[lab-measured] Ag2In2GeS6 (monoclinic): unit cell = a = 12.209 Å
[lab-measured] LiCrO2 (R-3m, powder): unit cell = a = 2.899 Å, c = 14.418 Å
[lab-measured] La(Ni0.5Ti0.5)O3 (perovskite): unit cell = a = 3.93 Å
[lab-measured] Tl3Rh(NO2)6 (cubic): unit cell = a = 10.91 Å
[lab-measured] Mg3Si2O5(OH)4 (antigorite, natural serpentinite sample, orthorhombic six-layer cell): unit cell = c = 42.726 Å
[lab-measured] GaN (P63mc, wurtzite, 298 K): unit cell = a = 3.189 Å, c = 5.186 Å
[lab-measured] Nb3O7Cl (orthorhombic): unit cell = a = 10.88 Å, b = 15.53 Å, c = 3.84 Å
[lab-measured] Na0.12K1.55Mg0.67Al10.33O17 (β''-Al2O3): unit cell = a = 5.621 Å, c = 33.644 Å
[lab-measured] PbTe (powder, smoothed fit to measured a(T), 200 K): unit cell = a = 6.449 Å
[lab-measured] NaTaO3 (Pm-3m, powder, cubic perovskite, 893 K): unit cell = a = 3.931 Å
[lab-measured] Li2PdGe (cubic): unit cell = a = 6.03 Å
[lab-measured] NdP3O9(H2O)5: unit cell = a = 13.954 Å, b = 11.5 Å, c = 7.745 Å
[lab-measured] (CeS)1.16NbS2 (misfit layer structure, CeS sublattice, Cm2a): unit cell = a = 5.727 Å, b = 5.765 Å, c = 11.41 Å
[lab-measured] Fe2SiO4 (fayalite): unit cell = a = 4.82 Å, b = 10.479 Å, c = 6.087 Å
[lab-measured] La0.3Sr2.7CoFeO6.378 (I4/mmm, powder, Ruddlesden-Popper n=2, pO2 = 0.1 atm, 967 K): unit cell = a = 3.912 Å, c = 20.409 Å
[lab-measured] NaCa2Mn2V3O12 (Ia-3d, garnet): unit cell = a = 12.558 Å
[lab-measured] CoCr2O4 (Fd-3m, H1_1 (spinel type)): unit cell = a = 8.34 Å
[lab-measured] Ba3PuO6 ((pseudo-)cubic, pseudo-cubic cell): unit cell = a = 8.844 Å
[lab-measured] MgGeO3 (clinoenstatite type): unit cell = a = 9.6 Å, b = 8.92 Å, c = 5.16 Å
[lab-measured] Zr0.28Rh0.72 (Pm-3m, Cu3Au type, quenched from 1500 C): unit cell = a = 3.922 Å
[lab-measured] W2B5 (P63/mmc, hexagonal): unit cell = a = 2.982 Å, c = 13.87 Å
[lab-measured] AgSbTe2 (Fm-3m, rocksalt, doubled cubic cell, about twice the PbTe cell): unit cell = a = 12.152 Å
[lab-measured] Hg0.4Ce0.5Sr2.5Ca0.5Cu2.1O7 (1212): unit cell = a = 7.626 Å, b = 3.813 Å, c = 12.19 Å
[lab-measured] Y2Ir3Ge5 (U2Co3Si5 type): unit cell = a = 10.133 Å, b = 11.72 Å, c = 5.955 Å
[lab-measured] Ni3Sn4 (Ni3Sn4 type, in Ni-P-Sn sample annealed at 200 °C): unit cell = c = 5.22 Å
[lab-measured] EuS (fcc): unit cell = a = 5.96 Å
[lab-measured] K2MoOCl5: unit cell = a = 13.43 Å, b = 9.802 Å, c = 6.895 Å
[lab-measured] FeZrF6 (ordered ReO3 type, cubic, 298 K): unit cell = a = 8.086 Å
[lab-measured] NiO1.02 (bunsenite, cubic NaCl type, 50.5 at.% O, prepared at 700 C): unit cell = a = 4.181 Å
[lab-measured] In (I4/mmm): unit cell = a = 3.244 Å, c = 4.938 Å
[lab-measured] Ti0.5Tc0.5 (Im-3m, bcc (β), as-cast): unit cell = a = 3.098 Å
[lab-measured] Hg2Ni2SF6 (cubic): unit cell = a = 10.707 Å